{"formula": "Al2O3 (ceramic, dense, approximate value)", "source": "experimental", "Young's modulus [GPa]": 415}
{"formula": "TiC", "source": "experimental", "Young's modulus [GPa]": 439}
{"formula": "Fe0.938Si0.062 (3.2% Si by weight, along [100])", "source": "experimental", "Young's modulus [GPa]": 131}
{"formula": "C (amorphous, film, diamond-like carbon, 40-50% sp3)", "source": "experimental", "Young's modulus [GPa]": 552}
{"formula": "Cu (99.99% pure, 298 K)", "source": "experimental", "Young's modulus [GPa]": 130}
{"formula": "Al2O3 (sapphire, whisker)", "source": "experimental", "Young's modulus [GPa]": 430}
{"formula": "Si3N4 (amorphous, film, LPCVD deposited)", "source": "experimental", "Young's modulus [GPa]": 290}
{"formula": "Pu (isotropic)", "source": "experimental", "Young's modulus [GPa]": 96.5}
{"formula": "Al2O3 (ceramic)", "source": "experimental", "Young's modulus [GPa]": 368}
{"formula": "Dy (α, 298 K)", "source": "experimental", "Young's modulus [GPa]": 61.4}
{"formula": "Be (polycrystal, 298 K)", "source": "experimental", "Young's modulus [GPa]": 312}
{"formula": "SiC (amorphous, film, sputtered)", "source": "experimental", "Young's modulus [GPa]": 212}
{"formula": "Al2O3 (film, thermally grown oxide on bond coat)", "source": "experimental", "Young's modulus [GPa]": 360}
{"formula": "Si (298 K)", "source": "experimental", "Young's modulus [GPa]": 159}
{"formula": "ZrO2 (ceramic, engineering ceramic)", "source": "experimental", "Young's modulus [GPa]": 210}
{"formula": "Ti (single crystal or bulk)", "source": "experimental", "Young's modulus [GPa]": 110}
{"formula": "C (amorphous, film, amorphous carbon (a-C), sputtered, hydrogen-free, 2-5% sp3)", "source": "experimental", "Young's modulus [GPa]": 140}
{"formula": "CaF2 (polycrystal, conventional grain size)", "source": "experimental", "Young's modulus [GPa]": 111}
{"formula": "MgGa2O4 (spinel, derived from measured elastic stiffnesses, along [100], 298 K)", "source": "experimental", "Young's modulus [GPa]": 178}
{"formula": "Ni (polycrystal, commercially pure nickel, grade Ni200, 299 K)", "source": "experimental", "Young's modulus [GPa]": 205}
{"formula": "Al2O3 (ceramic, medical-grade, >99.9% alumina, density >3.98 g/cm3)", "source": "experimental", "Young's modulus [GPa]": 380}
{"formula": "SiO2 (α-quartz, along normal to (101), 298 K)", "source": "experimental", "Young's modulus [GPa]": 76.36}
{"formula": "SrZrO3 (ceramic)", "source": "experimental", "Young's modulus [GPa]": 280}
{"formula": "FeS2 (Pa-3, pyrite, along [100])", "source": "experimental", "Young's modulus [GPa]": 346.2}